Measured properties

By experiment, one obtains for Mo (from Tc and Debye temperature with mu* = 0.13, McMillan) an electron–phonon coupling constant of 0.41.